Laboratory data

compound	formation enthalpy (measured) [kcal/mol]
MnSO4(H2O) (I, 298 K)	-328.5
SrSO4	-345.2
SnCl2 (298 K)	-83.6
KO2 (α, tetragonal, 298 K)	-67.6
LaH2 (298 K)	-48.3
KOH	-103.17
Mn3(PO4)2 (amorphous, amorphous or colloidal precipitate)	-737.5
RbClO4 (298 K)	-103.87